Measurements on Al2SiO5 (P-1, kyanite, mean, tetrahedral Si2 site, for Si-O) yield a bond length of 1.636 Å.
By experiment, one obtains for Re (to 6 neighbours in adjacent layers, for Re-Re, 298 K) a bond length of 2.74 Å.
Measurements on Au0.7Ni0.3 (powder, fcc, mean over all atom pairs, disordered solid solution) yield a bond length of 2.78 Å.
By experiment, one obtains for Fe (for Fe-Fe) a bond length of 2.49 Å.
Measurements on Zr2Ni (polycrystal, for Ni-Ni) yield a bond length of 2.66 Å.
Measurements on Cu10.4Hg1.6Sb4S12 (I-43m, schwatzite (mercurian tetrahedrite), Cu-only 12(e) site, for Cu-S) yield a bond length of 2.29 Å.
By experiment, one obtains for SnF2 (γ, shortest of several unequal bonds, for Sn-F) a bond length of 2.13 Å.
By experiment, one obtains for Sb (grey, rhombohedral, for Sb-Sb) a bond length of 2.908 Å.